Experimental results

SrFe12O19 (approximate) by measurement -> Curie temperature 450 °C
Fe81.3Ga18.7 (bcc) by measurement -> Curie temperature 680 °C
Mg0.95Mn0.19Ni0.2Ti0.2Fe1.46O4 (ceramic) by measurement -> Curie temperature 266 °C
Mg1.2Fe1.6Ti0.2O4 (Fd-3m, polycrystal, spinel, slowly cooled from 1200 C) by measurement -> Curie temperature 210 °C
Ba2Mn2Fe12O22 (Y-type hexaferrite) by measurement -> Curie temperature 290 °C
MgFe2O4 (Fd-3m, powder, spinel) by measurement -> Curie temperature 300 °C
Fe2O3 (maghemite (γ, cubic), approximate; metastable, converts to hematite on heating) by measurement -> Curie temperature 645 °C
Pt0.62Mn0.38 (approximate value, composition approximate) by measurement -> Curie temperature 350 °C
Li0.5Fe2.25Ga0.25O4 (quenched from 900 °C) by measurement -> Curie temperature 595 °C
Ni0.9069Al0.0931 (approximate, at solid solubility limit) by measurement -> Curie temperature 80 °C
Fe (α) by measurement -> Curie temperature 760 °C
Fe0.990Si0.010 by measurement -> Curie temperature 765 °C
Mn4N (ordered face-centred) by measurement -> Curie temperature 465 °C
Fe0.475Pt0.525 (P4/mmm, film, L1_0) by measurement -> Curie temperature 384 °C
SrFe12O19 (P63/mmc, magnetoplumbite (M-type)) by measurement -> Curie temperature 462 °C
MnBi (film, normal phase, approximate) by measurement -> Curie temperature 360 °C
Co0.04Fe2.96O4 by measurement -> Curie temperature 570 °C
Fe4N by measurement -> Curie temperature 490 °C
Fe2O3 (maghemite (γ), inverse spinel, obtained by extrapolation) by measurement -> Curie temperature 675 °C
Fe0.65Ni0.35 (γ, Invar, 36 wt% Ni) by measurement -> Curie temperature 232 °C
Fe3Pt (atomically ordered) by measurement -> Curie temperature 157 °C
Nd2Fe5Co2B3 (polycrystal, nominal composition, crystallized ribbon, approximate) by measurement -> Curie temperature 430 °C
Fe0.7137Al0.2863 (annealed, atomically ordered) by measurement -> Curie temperature 310 °C
Fe2O3 (powder, γ, inverse spinel) by measurement -> Curie temperature 675 °C
Fe0.707Ni0.293 (fcc, 30.3 wt% Ni, water quenched from 1100 C) by measurement -> Curie temperature 85 °C
Ba3Co2Fe24O41 (hexaferrite) by measurement -> Curie temperature 410 °C
Co3Pt (hexagonal) by measurement -> Curie temperature 727 °C
Li0.5Zn0.2Ti0.2Fe2.1O4 (Fd-3m, ceramic, spinel) by measurement -> Curie temperature 529 °C
Fe3O4 (inverse spinel) by measurement -> Curie temperature 575 °C
Bi0.3La0.3Sr0.4MnO3 (ceramic, tetragonal perovskite-type, approximate) by measurement -> Curie temperature 85 °C
Fe (pure iron, approximate) by measurement -> Curie temperature 770 °C
Co (approximate) by measurement -> Curie temperature 1140 °C